According to lab measurements, Al2O3 (low frequency, 298 K) has a static permittivity of 10.
In the laboratory, HIO3 (α, along b) shows a static permittivity of 12.4.
In the laboratory, CdSe (300 K) shows a static permittivity of 10.3.
In the laboratory, MgF2 (at 95 kHz to 42 MHz, along c) shows a static permittivity of 4.87.
In the laboratory, SrGeO3 (powder, perovskite, approximate, powdered compact, capacitance at 100 kHz, decompressed high-pressure phase) shows a static permittivity of 100.
In the laboratory, Te (approximate) shows a static permittivity of 35.
According to lab measurements, PbZn0.2933Nb0.5867Ti0.12O3 (tetragonal perovskite, single-domain, constant stress, along a, 298 K) has a static permittivity of 10000.
In the laboratory, SrSO4 (celestite, at radio frequencies, along a) shows a static permittivity of 7.6.
In the laboratory, Ca(Dy0.5Ta0.5)O3 (ceramic, microwave frequency) shows a static permittivity of 30.
In the laboratory, Sr2YbSbO6 (tetragonal, at 1 MHz) shows a static permittivity of 11.2.
In the laboratory, CaCO3 (average over directions) shows a static permittivity of 9.15.
According to lab measurements, Ba4Nd8.3333ErTi18O54 (ceramic, at microwave frequency) has a static permittivity of 79.5.
According to lab measurements, Ta2O5 (amorphous, film, ALD film deposited at 325 C, about 0.6 at.% H) has a static permittivity of 25.
In the laboratory, LiTaO3 (along c, 300 K) shows a static permittivity of 39.8.
In the laboratory, Ba2NaNb5O15 (unclamped, eps11, along a) shows a static permittivity of 238.
In the laboratory, CdTe (from infrared measurement, 297 K) shows a static permittivity of 10.6.